Na2CrO4(H2O)10 (given as specific gravity) by measurement -> density 1.483 g/cm³
BN (ceramic, hexagonal) by measurement -> density 2.28 g/cm³
ReAl12 by measurement -> density 3.97 g/cm³
Li3InO3 (P-3c1, X-ray density) by measurement -> density 4.4 g/cm³
Bi (rhombohedral, 293 K) by measurement -> density 9.78 g/cm³
Pb3CuO2(OH)2Cl2 (chloroxiphite) by measurement -> density 6.76 g/cm³
NiF2 (P42/mnm, rutile, X-ray density, 300 K) by measurement -> density 4.815 g/cm³
NH4Cr(SO4)2(H2O)12 (cubic) by measurement -> density 1.72 g/cm³